{"formula": "CdSe (direct, 0 K)", "source": "lab-measured", "band gap [eV]": 1.8}
{"formula": "SnSe2 (n-type)", "source": "lab-measured", "band gap [eV]": 1.0}
{"formula": "GaAs (cesiated surface)", "source": "lab-measured", "band gap [eV]": 1.4}
{"formula": "ZnFe2O4 (Fd-3m, spinel)", "source": "lab-measured", "band gap [eV]": 1.9}
{"formula": "TiOCl (Pmmn)", "source": "lab-measured", "band gap [eV]": 1.8}
{"formula": "Al0.37Ga0.63As", "source": "lab-measured", "band gap [eV]": 1.9}
{"formula": "GaAs (0 K value listed with Varshni parameters, 0 K)", "source": "lab-measured", "band gap [eV]": 1.5}
{"formula": "TiO2 (P42/mnm, rutile, along c)", "source": "lab-measured", "band gap [eV]": 3.1}
{"formula": "SbSeI", "source": "lab-measured", "band gap [eV]": 1.6}
{"formula": "Cr2O3", "source": "lab-measured", "band gap [eV]": 3.3}
{"formula": "Si (undoped, relaxed; constant term of experimental fit below 190 K, 0 K)", "source": "lab-measured", "band gap [eV]": 1.2}
{"formula": "GaTlSnS4 (β, cubic)", "source": "lab-measured", "band gap [eV]": 2.5}
{"formula": "Ge2Sb2Te5 (film, metastable, epitaxial film, ARPES and STS)", "source": "lab-measured", "band gap [eV]": 0.4}
{"formula": "ZnO (P63mc, wurtzite, zero strain, A valence band)", "source": "lab-measured", "band gap [eV]": 3.4}
{"formula": "CdS (direct, 300 K)", "source": "lab-measured", "band gap [eV]": 2.4}
{"formula": "ZnS (F-43m, zinc blende, direct, 300 K)", "source": "lab-measured", "band gap [eV]": 3.7}
{"formula": "Fe2O3 (α)", "source": "lab-measured", "band gap [eV]": 2.0}
{"formula": "GaSb (F-43m, zincblende, direct, 0 K)", "source": "lab-measured", "band gap [eV]": 0.8}
{"formula": "SiC (R3m, 33R, exciton energy gap, exciton binding energy not added, 4.2 K)", "source": "lab-measured", "band gap [eV]": 3.0}
{"formula": "P (Cmce, black phosphorus, direct, bulk, approximate)", "source": "lab-measured", "band gap [eV]": 0.3}
{"formula": "CuIn(Se0.75S0.25)2 (film, solar cell absorber layer)", "source": "lab-measured", "band gap [eV]": 1.1}
{"formula": "Cs3Sb (film, p-type photocathode film)", "source": "lab-measured", "band gap [eV]": 1.6}
{"formula": "Sb2Se3 (polycrystal, indirect, stoichiometric)", "source": "lab-measured", "band gap [eV]": 1.0}
{"formula": "Cs2Ga6Ge3Se14 (trigonal)", "source": "lab-measured", "band gap [eV]": 2.4}